{"formula": "TlAg(PO3)2", "source": "lab-measured", "monoclinic angle β [°]": 96}